Laboratory data

Measurements on Nd2(SO4)3(H2O)8 (monoclinic) yield a density of 2.856 g/cm³.
Measurements on RbIn(OH)PO4 (tetragonal, calculated from X-ray cell) yield a density of 4.2 g/cm³.
Measurements on Cs3AsGeSe5 (monoclinic, calculated from X-ray cell) yield a density of 4.327 g/cm³.
Measurements on Sm2S3 (α) yield a density of 5.8 g/cm³.
By experiment, one obtains for Pu2O3 (β (A), La2O3 type hexagonal) a density of 11.47 g/cm³.
By experiment, one obtains for Ce2(Pt(CN)4)3(H2O)18 (monoclinic) a density of 2.657 g/cm³.
By experiment, one obtains for B (γ-B28) a density of 2.544 g/cm³.
Measurements on InSb (cubic, 298 K) yield a density of 5.789 g/cm³.